Reported measurements

## Pd (273 K)
Lab-measured results
resistivity: 10.2 μΩ cm

## Bi2Sr2CaCu2O8.27 (Bi2212, normal state, sample with Tc 84 K, along a, 300 K)
Lab-measured results
resistivity: 300 μΩ cm

## Au (773 K)
Lab-measured results
resistivity: 6.8 μΩ cm

## Cd (273 K)
Lab-measured results
resistivity: 7.14 μΩ cm